Laboratory data

[lab-measured] PbTe (Fm-3m, NaCl type, 300 K): zone-centre LO phonon = 114 cm⁻¹